Values from experiment

formula, source, nanoindentation hardness [GPa]
"Ti3AlC2 (film, annealed magnetron-sputtered multilayer)", experimental, 3.2
"Ti2AlC (film, cold-sprayed coating, powder 25-40 um)", experimental, 10.1